Values from experiment

| formula | work function [eV], experimental |
|---|---|
| Nb3B2 | 3.3 |
| MnB2 (thermionic constant term) | 4.1 |
| W ((111) face, surface structurally changed by prolonged high-temperature outgassing; relative to W foil taken as 4.55 eV) | 4.6 |
| Cr (average of reported values) | 4.6 |
| Cd (P63/mmc, hexagonal close packed) | 4.2 |
| Si ((111) face, (2x1) reconstructed surface, shifts ±0.1 eV with doping) | 4.9 |
| Th | 3.5 |
| Au (Fm-3m, fcc, 293 K) | 5.2 |
| W (Im-3m, (100) face, bcc) | 4.6 |
| Ca (Fm-3m, face centered cubic) | 2.9 |
| Tb (P63/mmc, hcp) | 3 |
| Pb (average of many determinations) | 4 |
| Cs (approximate value) | 1.9 |
| VN | 3.6 |
| Fe3O4 (magnetite, photothreshold, cleaved natural crystal, below Verwey transition, 4.2 K) | 4 |
| W (polycrystal, from Richardson plot) | 4.5 |